Reported measurements

Ca2Ce3(CO3)5F3 (roentgenite, hexagonal axes) was studied experimentally, and its unit cell equals a = 7.131 Å.